Gd3Ga5O12 (film, garnet) was studied experimentally, and its refractive index equals 1.9. Rb2Cd(SO4)2(H2O)6 (at 656 nm, greatest principal value) was studied experimentally, and its refractive index equals 1.4923. As measured, As2S3 (P21/c, at 671 nm, orpiment, least principal value) is found to have a refractive index of 2.4. SiO2 (amorphous, at 486.1 nm, 291 K) was studied experimentally, and its refractive index equals 1.4632. As measured, AlO(OH) (at 589 nm, boehmite, least principal value) is found to have a refractive index of 1.649. KAl3Si3O10(OH)2 (at 589 nm, muscovite, natural, probable minor ferrophengite admixture, middle principal value) was studied experimentally, and its refractive index equals 1.592. As measured, K2H(IO3)2Cl (at 1064 nm, greatest principal value) is found to have a refractive index of 1.82. Na2SiO3 (at 589 nm, anisotropic crystal) was studied experimentally, and its refractive index equals 1.52. As measured, CdS (at 515 nm, hexagonal 6mm, along c) is found to have a refractive index of 2.726. Be4Si2O7(OH)2 (Cmc21, at 589 nm, bertrandite, least principal value) was studied experimentally, and its refractive index equals 1.584. Mg3(OH)2Si4O10 (at 589 nm, talc, middle principal value) was studied experimentally, and its refractive index equals 1.575. As measured, Ca2Nb2O7 (least principal value) is found to have a refractive index of 1.97. Ca2Mg(B(OH)4)2(CO3)2(H2O)4 (P21/c, at 589 nm, carboborite, greatest principal value) was studied experimentally, and its refractive index equals 1.569. Al2O3 (at 500 nm, sapphire, undoped, wavelength approximate) was studied experimentally, and its refractive index equals 1.77. KH2PO4 (long-wavelength electronic limit n_inf, extrapolated, along c) was studied experimentally, and its refractive index equals 1.46. As measured, K2SO4 (at 486 nm, orthorhombic, least principal value) is found to have a refractive index of 1.4976. Mn3Al2(SiO4)3 (Ia-3d, at 589 nm, spessartine, approximate, near-pure mineral) was studied experimentally, and its refractive index equals 1.8. SrF2(HF)2.5 (at 589 nm, least principal value) was studied experimentally, and its refractive index equals 1.344. KH2PO4 (tetragonal (-42m), in the basal plane) was studied experimentally, and its refractive index equals 1.507. As measured, FeAsO4(H2O)2 (at 589 nm, scorodite, natural crystal, Durango, Mexico, greatest principal value) is found to have a refractive index of 1.814. AgGaSe2 (long-wavelength electronic limit n_inf, extrapolated, in the basal plane) was studied experimentally, and its refractive index equals 2.617. NaCl (IR window material) was studied experimentally, and its refractive index equals 1.52. As measured, AgGaSe2 (at 10600 nm, along c, 293 K) is found to have a refractive index of 2.56. InAs (at 10600 nm, 298 K) was studied experimentally, and its refractive index equals 3.4. Mg3(AsO4)2(H2O)8 (at 589 nm, hörnesite, monoclinic, least principal value) was studied experimentally, and its refractive index equals 1.563. TeO2 (at 633 nm, in the basal plane) was studied experimentally, and its refractive index equals 2.26. As measured, Fe5(PO4)3(OH)5 (Cmcm, at 589 nm, rockbridgeite, natural crystal, Rockbridge, greatest principal value) is found to have a refractive index of 1.895. As measured, Si (at 1150 nm) is found to have a refractive index of 3.5. ZnS (at 3000 nm, Raytheon standard grade) was studied experimentally, and its refractive index equals 2.257. As measured, Al2O3 (at 630 nm, along c) is found to have a refractive index of 1.76. As measured, Ge2Sb2.5Te5 (film, at 650 nm, crystallised state) is found to have a refractive index of 4.56. As measured, CaMn(BeOH)2Si5O13(H2O)2 (Pca21, at 589 nm, chiavennite, greatest principal value) is found to have a refractive index of 1.6.